Experimental results

Experiments find that Ge (Fd-3m, diamond, pure, 77 K) has a hole mobility of 4.2 m²/(V s). Experiments find that InAs (77 K) has a hole mobility of 0.07 m²/(V s). Experiments find that Ge (corrected for carrier velocity spread, 300 K) has a hole mobility of 0.19 m²/(V s). Experiments find that Ge (Fd-3m, diamond, intrinsic, 77 K) has a hole mobility of 4.2 m²/(V s). Experiments find that Bi (along c, 77 K) has a hole mobility of 2.1 m²/(V s).